Experiments find that CaB4O7 has a melting point of 986 °C.
Experiment gives S (β (monoclinic)) a melting point of 119.6 °C.
Experiments find that ZrC has a melting point of 3580 °C.
Experiment gives AgNO3 a melting point of 208 °C.